Reported measurements

Task: give the experimental result for La (hexagonal).
Answer: unit cell a = 3.77 Å, c = 12.17 Å

Q: What unit cell has been measured for K (Im-3m, bcc, 293 K)?
A: a = 5.34 Å.

Q: What unit cell has been measured for Tm2Ni2Ga (Mo2NiB2 type)?
A: a = 5.29 Å, b = 8.21 Å, c = 4.13 Å.

Task: give the experimental result for NiSe (R3m, powder, γ, millerite type, hexagonal axes).
Answer: unit cell a = 10.01 Å, c = 3.33 Å

Task: give the experimental result for Na2SO4 (thenardite).
Answer: unit cell a = 5.86 Å, b = 12.3 Å, c = 9.82 Å

Task: give the experimental result for SiO2 (high cristobalite (cubic), high-temperature form).
Answer: unit cell a = 7.14 Å

Task: give the experimental result for Al2O3 (α (sapphire)).
Answer: unit cell a = 4.76 Å, c = 12.99 Å

Task: give the experimental result for PbO2 (α (orthorhombic), axes may be relabelled to match related structures).
Answer: unit cell a = 5.5 Å, b = 4.95 Å, c = 5.95 Å

Task: give the experimental result for Au0.167Pd0.166Te0.667 (Pm-3m, simple cubic, metastable phase).
Answer: unit cell a = 2.93 Å

Q: What unit cell has been measured for Ti0.43Rh0.57 (P4/mmm, CuAu type)?
A: a = 4.11 Å.

Q: What unit cell has been measured for Nb0.441Rh0.559 (α3, α1(Ta-Rh) type)?
A: a = 2.83 Å, b = 4.77 Å, c = 13.59 Å.

Q: What unit cell has been measured for K (Im-3m, bcc)?
A: a = 5.24 Å.

Task: give the experimental result for LiFeAs.
Answer: unit cell c = 6.36 Å

Task: give the experimental result for Cu0.2Cd0.4Zn0.4Al2O4 (Fd-3m, powder, spinel).
Answer: unit cell a = 8.18 Å

Task: give the experimental result for CsAg2I3 (orthorhombic).
Answer: unit cell a = 11.08 Å, b = 13.74 Å, c = 6.23 Å

Task: give the experimental result for Fe (Im-3m, α, bcc, 1135 K).
Answer: unit cell a = 2.9 Å

Q: What unit cell has been measured for CsTi2Cl7 (II, monoclinic, unique axis c, setting P112_1/m)?
A: a = 7.28 Å, b = 6.35 Å, c = 11.63 Å.

Q: What unit cell has been measured for Co0.8Cd0.2Fe2O4 (Fd-3m, ceramic, cubic spinel, 298 K)?
A: a = 8.43 Å.

Task: give the experimental result for NaLa(MoO4)2 (I41/a, scheelite).
Answer: unit cell a = 5.34 Å, c = 11.73 Å

Task: give the experimental result for CaRbFe4As4 (P4/mmm, 1144).
Answer: unit cell a = 3.88 Å, c = 13.1 Å

Q: What unit cell has been measured for NaBrO3 (P213, NaClO3 type)?
A: a = 6.69 Å.

Task: give the experimental result for PdO (P42/mmc, tetragonal).
Answer: unit cell a = 3.04 Å, c = 5.34 Å

Task: give the experimental result for ScVO4 (I41/amd, zircon).
Answer: unit cell a = 6.78 Å, c = 6.14 Å

Q: What unit cell has been measured for OsP2 (loellingite)?
A: c = 2.92 Å.